{"formula": "W2C (hexagonal close-packed)", "source": "experimental", "melting point [°C]": 2750}
{"formula": "H3BO3 (melts with onset of decomposition)", "source": "experimental", "melting point [°C]": 170.9}
{"formula": "Ca5(PO4)3Cl (apatite)", "source": "experimental", "melting point [°C]": 1612}
{"formula": "Ag2FeSiTe4 (orthorhombic)", "source": "experimental", "melting point [°C]": 569}